Laboratory data

- EuBa2Cu3O7.10 (orthorhombic, as prepared under 1 atm O2): unit cell (experimental) a = 3.84 Å, b = 3.9 Å, c = 11.7 Å